Experimental results

In the laboratory, MnO (powder, manganosite, isothermal) shows a pressure derivative of the bulk modulus of 4.8. In the laboratory, Mg2SiO4 (Pnma, polycrystal, forsterite, adiabatic modulus, 298 K) shows a pressure derivative of the bulk modulus of 4.5. In the laboratory, U (Cmcm, α) shows a pressure derivative of the bulk modulus of 6.2. In the laboratory, RbI (Fm-3m, rock salt, isothermal, 295 K) shows a pressure derivative of the bulk modulus of 5.38. According to lab measurements, CuI has a pressure derivative of the bulk modulus of 4. In the laboratory, ZrP2O7 shows a pressure derivative of the bulk modulus of 2.8. In the laboratory, MgO (isothermal, from equation-of-state fit, 300 K) shows a pressure derivative of the bulk modulus of 3.99. In the laboratory, CO2 (solid, solid, extrapolated to zero pressure, 298 K) shows a pressure derivative of the bulk modulus of 7.8. In the laboratory, Ta shows a pressure derivative of the bulk modulus of 3.8. In the laboratory, KF (Fm-3m, NaCl structure, adiabatic, dB_S/dP, 298 K) shows a pressure derivative of the bulk modulus of 5.26. According to lab measurements, Al2O3 (R-3c, corundum (α), ruby, 0.05 mol% Cr3+, to 50 GPa, 300 K) has a pressure derivative of the bulk modulus of 5. In the laboratory, BC4N (hexagonal) shows a pressure derivative of the bulk modulus of 6.6. According to lab measurements, Ti has a pressure derivative of the bulk modulus of 3.4. In the laboratory, Mg2SiO4 (Pnma, forsterite, 298 K) shows a pressure derivative of the bulk modulus of 4.8. According to lab measurements, BN (h-BN) has a pressure derivative of the bulk modulus of 5.6. In the laboratory, Fe3C (cementite, paramagnetic state, from equation-of-state fit) shows a pressure derivative of the bulk modulus of 4.6.